Measured properties

| compound | density [kg/m³], lab-measured |
|---|---|
| HfO2 (P21/c, monoclinic) | 10000 |